Experiments find that BaSeO4 (298.15 K) has a formation enthalpy of -1146.4 kJ/mol.

Experiments find that CaSiO3 (298 K) has a formation enthalpy of -1584 kJ/mol.

Experiments find that NH4HSO4 (orthorhombic, 298 K) has a formation enthalpy of -1027 kJ/mol.

Experiments find that TaC0.958 (298 K) has a formation enthalpy of -132 kJ/mol.